Na4MgSi2Se6's band gap is around 2.85 eV.

The band gap of Al2Mg3 is 0 eV, as it is metallic.